Measured properties

[lab-measured] ZrO2 (doubly positive vacancy, for O): vacancy migration energy = 1.3 eV
[lab-measured] LiI (cation migration, for Li): vacancy migration energy = 0.43 eV
[lab-measured] CaF2 (Fm-3m, fluorite, anion vacancy, well below Tc, for F): vacancy migration energy = 0.4 eV
[lab-measured] Al (monovacancy): vacancy migration energy = 0.62 eV
[lab-measured] KBr (for K): vacancy migration energy = 0.67 eV
[lab-measured] Si (doubly negative vacancy, irradiated, for Si): vacancy migration energy = 0.18 eV
[lab-measured] BaF2 (Fm-3m, fluorite, for F): vacancy migration energy = 0.58 eV
[lab-measured] Cu (fcc, irradiated sample): vacancy migration energy = 0.69 eV
[lab-measured] NaCl (migration enthalpy of host cation, for Na): vacancy migration energy = 0.72 eV
[lab-measured] Al (fcc): vacancy migration energy = 0.59 eV
[lab-measured] Si (monovacancy, highly As-doped n-type, He-implanted, for Si): vacancy migration energy = 0.59 eV
[lab-measured] NaN3 (for Na, 373 to 603 K): vacancy migration energy = 0.87 eV